- Pd11As2Te2 (Fd-3m, at 650 nm, törnroosite, natural mineral, minor Sn, Sb, Pt): reflectance (experimental) 57.45 %
- AuAgTe4 (P2/c, at 540 nm, sylvanite, in air, maximum reflectance Rg, greatest principal value): reflectance (experimental) 57.3 %
- Pb3Sn4FeSb2S14 (at 580 nm, cylindrite, R1, lower of two polarisations): reflectance (experimental) 31 %
- Ga (at 589.3 nm): reflectance (experimental) 70 %
- Ni (film, at 1060 nm, evaporated film, 298 K): reflectance (experimental) 67 %
- Co (at 8000 nm, smooth surface, 298 K): reflectance (experimental) 96 %
- Fe (at 9000 nm, polished, near-normal incidence): reflectance (experimental) 94 %
- AuAgTe4 (at 600 nm, sylvanite, minimum): reflectance (experimental) 51 %
- KCl (at 40000 nm, polished surface): reflectance (experimental) 2 %
- MnOOH (at 470 nm, manganite (γ), least principal value): reflectance (experimental) 15 %
- FeAs2 (at 600 nm, löllingite, in air, unpolarised, mean over grains, natural mineral): reflectance (experimental) 53 %
- Cu (at 10000 nm, highly polished, 8 to 12 um band): reflectance (experimental) 98 %
- InAs (at 413.3 nm): reflectance (experimental) 41.2 %
- Au (film, at 1000 nm): reflectance (experimental) 98.1 %
- PtSb0.73Bi0.27 (at 400 nm, stumpflite, R1, polished section): reflectance (experimental) 42.7 %
- FeS2 (at 420 nm, marcasite, minimum): reflectance (experimental) 42 %
- Bi2Te3 (tellurobismuthite, polished ore mineral, visible light, rounded): reflectance (experimental) 64 %
- MnOOH (at 580 nm, manganite (γ), least principal value): reflectance (experimental) 14.7 %
- FeS2 (pyrite): reflectance (experimental) 54.5 %
- Ta (at 579 nm): reflectance (experimental) 44 %
- FeS (hexagonal, orange light, crystal in cement clinker): reflectance (experimental) 37 %
- K (at 589 nm, computed from measured optical constants): reflectance (experimental) 92 %
- Cu2SnS3 (P1, at 540 nm, mohite): reflectance (experimental) 25.5 %
- Au (film, at 10000 nm): reflectance (experimental) 98.9 %